Laboratory data

## Na2U2O7 (powder, 298.15 K)
Experimental results
formation enthalpy: -3203.8 kJ/mol